Experimental results

## SiC (F-43m, polycrystal, β, CVD, theoretically dense)
Measured results
density: 3.2 g/cm³

## BeO (ceramic, fully dense)
Measured results
density: 3 g/cm³

## K4Fe(CN)6(H2O)3
Measured results
density: 1.9 g/cm³

## Co3O4
Measured results
density: 6.1 g/cm³

## MnCl2 (R-3m, scacchite, 298 K)
Measured results
density: 3 g/cm³

## Ca1.04Al2.07Si0.93O6 (clinopyroxene)
Measured results
density: 3.4 g/cm³

## RhSb2 (P21/c, arsenopyrite, 298 K)
Measured results
density: 8.9 g/cm³

## Ni0.895Fe0.105 (composition converted from weight percent)
Measured results
density: 8.8 g/cm³

## Mg3(NH4)2(PO3OH)4(H2O)8 (P-1, hannayite, calculated from X-ray cell)
Measured results
density: 2 g/cm³

## Pb2MnTeO6 (cubic)
Measured results
density: 8.6 g/cm³

## B (Pn-3n, cubic, possibly impurity-stabilised phase)
Measured results
density: 2.4 g/cm³

## KAuCl4 (monoclinic)
Measured results
density: 3.8 g/cm³

## SiO2 (quartz, unirradiated)
Measured results
density: 2.7 g/cm³

## Al(OH)3 (monoclinic, 298 K)
Measured results
density: 2.4 g/cm³

## Na4K2Ca2(Al6Si6O24)(SO4)Cl2 (microsommite)
Measured results
density: 2.4 g/cm³

## Si3N4 (amorphous, film, CVD)
Measured results
density: 3.1 g/cm³

## IrSi3 (hexagonal)
Measured results
density: 8.5 g/cm³

## Na2S2O3
Measured results
density: 2.3 g/cm³

## Lu2O3 (ceramic, cubic, Eu,Tb-doped)
Measured results
density: 9.4 g/cm³

## Li2SO4 (monoclinic)
Measured results
density: 2.2 g/cm³

## Al (polycrystal, EC-0 conductor grade, annealed)
Measured results
density: 2.7 g/cm³

## Cu (20 K)
Measured results
density: 9 g/cm³

## KFe3(SO4)2(OH)6 (jarosite)
Measured results
density: 2.9 g/cm³

## UO3 (orthorhombic, printed as relative density)
Measured results
density: 7.3 g/cm³

## H2O (P63/mmc, ice Ih, 213.15 K)
Measured results
density: 0.92 g/cm³

## Al2O3 (R-3c, corundum, natural Ceylon sapphire)
Measured results
density: 4 g/cm³

## Sc2O3 (monoclinic)
Measured results
density: 4.2 g/cm³

## Pt0.442Rh0.558 (nominal Pt-40 wt% Rh)
Measured results
density: 17 g/cm³

## GaP (F-43m)
Measured results
density: 4.1 g/cm³

## Li2CoGeS4 (orthorhombic, calculated from lattice parameters)
Measured results
density: 2.9 g/cm³

## V2O4
Measured results
density: 4.7 g/cm³

## Na0.74Ag1.26BaSnS4 (tetragonal, calculated from X-ray cell)
Measured results
density: 4.4 g/cm³